Laboratory data

Task: give the experimental result for K0.95Li0.05Ta0.22Nb0.78O3 (at 633 nm, tetragonal perovskite, poled along [001], along c, 298 K).
Answer: refractive index 2.256

Q: What refractive index has been measured for CaBa(CO3)2 (at 589 nm, alstonite, artificial crystal, greatest principal value)?
A: 1.68.

Task: give the experimental result for Ca2SiO4(H2O) (at 589 nm, greatest principal value).
Answer: refractive index 1.633

Q: What refractive index has been measured for Si (at 488 nm)?
A: 4.37.

Task: give the experimental result for Mg2SiO4 (at 589 nm, forsterite, natural, 0-10 mol% fayalite, least principal value).
Answer: refractive index 1.635

Q: What refractive index has been measured for SiO2 (amorphous, at 575 nm, quartz amorphized by ion implantation, saturation value)?
A: 1.482.

Task: give the experimental result for LiErF4 (I41/a, at 589 nm, along c).
Answer: refractive index 1.497

Q: What refractive index has been measured for Na4P2O7(H2O)10 (at 671 nm, monoclinic, middle principal value)?
A: 1.4496.

Task: give the experimental result for RbAl(SO4)2(H2O)12 (at 656.3 nm, alum).
Answer: refractive index 1.4542

Q: What refractive index has been measured for Zn3(AsO4)2(H2O)2 (at 589 nm, warikahnite, greatest principal value)?
A: 1.768.

Task: give the experimental result for Ag2SO4 (at 589 nm, middle principal value, 298 K).
Answer: refractive index 1.7748

Task: give the experimental result for PbO2 (P42/mnm, at 589 nm, tetragonal, C4 type).
Answer: refractive index 2.229